Values from experiment

As measured, Cr (Im-3m, bcc, calorimetric, 293 K) is found to have a Debye temperature of 480 K. As measured, Sr (from data between one third of the Debye temperature and the Debye temperature, resistivity) is found to have a Debye temperature of 100 K.